Na2ZnGe2Se6
Energy gap: 2.36 eV

NaNO2
Energy gap: 3.14 eV